DyRhIn5 (P4/mmm, HoCoGa5 type, Curie-Weiss fit above 150 K, 0.1 T, for Dy, along [100]) | experimental | effective paramagnetic moment 10.59 μB
GdRu4P12 (Im-3, filled skutterudite, per formula unit, one rare-earth atom, for Gd) | experimental | effective paramagnetic moment 8.04 μB
CsNiCl3 (P63/mmc, hexagonal, for Ni) | experimental | effective paramagnetic moment 3.41 μB
Co2.5Al0.5O4 (spinel, for Co) | experimental | effective paramagnetic moment 4.1 μB
YbAgSe2 (polycrystal, ErAgSe2 type, Curie-Weiss fit 40-300 K, for Yb) | experimental | effective paramagnetic moment 4.77 μB
Fe0.322Pt0.678 (per Fe atom, includes Pt contribution, superparamagnetic clusters, for Fe) | experimental | effective paramagnetic moment 8 μB
(NH4)2V(H2O)6(SO4)2 (for V, 300 K) | experimental | effective paramagnetic moment 3.76 μB
ReCl4 (Curie-Weiss fit, for Re, 220 to 300 K) | experimental | effective paramagnetic moment 1.55 μB
MnAs0.9P0.1 (P63/mmc, NiAs type, high-spin state, above transition to NiAs type, for Mn) | experimental | effective paramagnetic moment 4.87 μB
Gd2O3 (body-centred cubic, for Gd) | experimental | effective paramagnetic moment 7.9 μB
VF4 (for V) | experimental | effective paramagnetic moment 1.86 μB
TmNiSi (Pnma, TiNiSi type, for Tm) | experimental | effective paramagnetic moment 7.58 μB
RuSr2Gd(Cu0.97Ga0.03)2O8 (P4/mmm, polycrystal, Ru sublattice, Gd contribution fixed at 7.94 muB, for Ru) | experimental | effective paramagnetic moment 2.96 μB
(NH4)2CoCl4 (Curie-Weiss, for Co) | experimental | effective paramagnetic moment 4.77 μB
MnO2 (for Mn) | experimental | effective paramagnetic moment 3.78 μB
HoCuSi (P6/mmm, AlB2 type, for Ho) | experimental | effective paramagnetic moment 10.2 μB
RbVF3 (Pm-3m, cubic perovskite, for V) | experimental | effective paramagnetic moment 3.93 μB
FePS3 (for Fe) | experimental | effective paramagnetic moment 4.94 μB
OsF5 (for Os, 295 K) | experimental | effective paramagnetic moment 2.06 μB
CeCuAs2 (P4/nmm, ZrCuSi2 type, high-temperature regime, for Ce, in the basal plane) | experimental | effective paramagnetic moment 2.5 μB
CeCoSi3 (I4mm, BaNiSn3 type, for Ce) | experimental | effective paramagnetic moment 2.8 μB
Tb (for Tb) | experimental | effective paramagnetic moment 9.77 μB
Y0.99Er0.01Rh4B4 (for Er) | experimental | effective paramagnetic moment 10.8 μB
Na3Co(NO2)6 (for Co) | experimental | effective paramagnetic moment 0.57 μB